Laboratory data

composition & method & density [g/cm³] \\
\hline
La0.7Tb0.3NbO4 (powder, monoclinic, X-ray density) & experiment & 6.145 \\
Cu6Ge2Se6 & experiment & 5.88 \\
PuCl3 (hexagonal, 293 K) & experiment & 5.7 \\
NpF6 (orthorhombic) & experiment & 5.03 \\
PbWO4 (raspite, natural mineral, specific gravity) & experiment & 8.46 \\
W2C (hexagonal L'3) & experiment & 17.34 \\
Ce6O4(OH)4(SO4)6 (I4/m, X-ray density) & experiment & 4.399 \\
Ce3S4 & experiment & 5.67 \\
PuNi (Cmcm, TlI type) & experiment & 12.9 \\
SiO2 (hydrothermal quartz (keatite)) & experiment & 2.502 \\
P (yellow (white), 293 K) & experiment & 1.82 \\
Ca2Al(OH)6Cl(H2O)2 (R-3, Friedel's salt) & experiment & 2.08 \\